Some typical values of the gap are 1.22 eV for CuIn2Se3.5 and 2.42 eV for SrHgGeSe4.